| composition | thermal conductivity [W/(m K)], experimental |
|---|---|
| H2O (ice, 269 K) | 2.24 |
| Ag (Fm-3m, fcc, 293 K) | 407 |
| Be3Al2Si6O18 (P6/mcc, beryl, natural aquamarine, along c, 366 K) | 5.45 |
| ZrC (cubic, 300 to 700 K) | 30 |